Reported measurements

When Li2O2 (hexagonal) is measured, the density is 2.36 g/cm³.